Cu2HgSnTe4 (tetragonal) was studied experimentally, and its unit cell equals a = 6.191 Å.
K2HgSnSe4 (tetragonal) was studied experimentally, and its unit cell equals a = 8.068 Å, c = 6.95 Å.
As measured, NaNO2 (458 K) is found to have a unit cell of a = 3.671 Å, b = 5.67 Å, c = 5.341 Å.
Pd33.3In42.1Sb24.6 (τ1, tetragonal) was studied experimentally, and its unit cell equals a = 6.433 Å, c = 24.526 Å.
Cu7.4SiS5.4Br0.6 (cubic) was studied experimentally, and its unit cell equals a = 9.876 Å.
As measured, TiH2 (high-temperature form, above 37 C) is found to have a unit cell of a = 4.454 Å.
As measured, Ta3B4 (δ, orthorhombic) is found to have a unit cell of a = 3.29 Å, b = 14 Å, c = 3.13 Å.
As measured, Ni3Sn (P63/mmc, Mg3Cd type, LT, annealed at 700 °C, in Ni-P-Sn multiphase sample) is found to have a unit cell of c = 4.253 Å.
TlPO3 (RbPO3 type) was studied experimentally, and its unit cell equals a = 12.27 Å, b = 4.263 Å, c = 6.328 Å.
CsHo(SO4)2(H2O)4 was studied experimentally, and its unit cell equals a = 6.472 Å, b = 18.992 Å, c = 8.767 Å.
NaCaB5O9 was studied experimentally, and its unit cell equals a = 6.463 Å, b = 13.932 Å, c = 7.858 Å.
BaZrO3 (cubic perovskite, 298 K) was studied experimentally, and its unit cell equals a = 4.191 Å.